Experiment gives Fe0.99O (970 to 1500 K) a Curie-Weiss temperature of -40 K.